Values from experiment

Al (bulk) by measurement -> heat of fusion 11 kJ/mol
ZnSe by measurement -> heat of fusion 54 kJ/mol
GaSb by measurement -> heat of fusion 61 kJ/mol
TiO2 (P42/mnm, rutile) by measurement -> heat of fusion 67 kJ/mol